CaSO4(H2O)2 (gypsum, I2/a cell) was studied experimentally, and its unit cell equals a = 5.679 Å.
Fe (Fm-3m, γ (fcc), high-temperature phase) was studied experimentally, and its unit cell equals a = 3.63 Å.
As measured, Pb5(PO4)3F (P63/m, powder, apatite) is found to have a unit cell of a = 9.76 Å, c = 7.29 Å.
As measured, CuGaO2 (R-3m, delafossite) is found to have a unit cell of a = 2.977 Å, c = 17.171 Å.